Experimental results

Experiment gives Ca5(PO4)3F (apatite, 3He implanted, natural Durango apatite, for He) a diffusion prefactor D0 of 0.021 cm²/s.
Experiment gives Cr0.2Ni0.8 (polycrystal, for Ni, 1123 to 1473 K) a diffusion prefactor D0 of 0.15 cm²/s.
Experiments find that Ge (for As) has a diffusion prefactor D0 of 10.3 cm²/s.
Experiment gives Ti (polycrystal, β, for Sn, 1223 to 1873 K) a diffusion prefactor D0 of 0.00038 cm²/s.
Experiment gives W (Im-3m, bcc, for C) a diffusion prefactor D0 of 0.012 cm²/s.
Experiments find that KCl (vacancy pair component, for Cl, 816 to 1020 K) has a diffusion prefactor D0 of 133 cm²/s.
Experiments find that Th (Fm-3m, α, fcc, for Th) has a diffusion prefactor D0 of 1.7 cm²/s.
Experiment gives Al (initial alloy 0.50 at% Si, for Si, 738 to 873 K) a diffusion prefactor D0 of 0.9 cm²/s.
Experiments find that CdS (for Ag, 573 to 973 K) has a diffusion prefactor D0 of 13 cm²/s.
Experiment gives SiO2 (amorphous, silica glass, molecular diffusion, for H2O) a diffusion prefactor D0 of 0.00017 cm²/s.
Experiment gives Si (singly positive vacancy component, for B) a diffusion prefactor D0 of 166.3 cm²/s.
Experiment gives Fe (dilute, paramagnetic range below 911 C, for Ni, 1033 to 1184 K) a diffusion prefactor D0 of 1.98 cm²/s.
Experiment gives Al0.3Ga0.7As (film, MBE-grown, Si-doped, AlN-capped anneal, for Si, 1023 to 1323 K) a diffusion prefactor D0 of 1e-08 cm²/s.
Experiments find that Ti0.9U0.1 (γ, interdiffusion, for Ti, 1223 to 1348 K) has a diffusion prefactor D0 of 0.0011 cm²/s.
Experiment gives ThN (Fm-3m, polycrystal, rock-salt, chemical diffusion, for N, 2173 to 2673 K) a diffusion prefactor D0 of 250 cm²/s.
Experiments find that Pu (δ, chemical diffusion, 3.74-7.17 at% Ce, for Ce, 676 to 801 K) has a diffusion prefactor D0 of 0.0131 cm²/s.